Reported measurements

According to lab measurements, MnSeO3 (orthorhombic, distorted perovskite type) has a unit cell of a = 6.09 Å, b = 7.87 Å, c = 5.15 Å.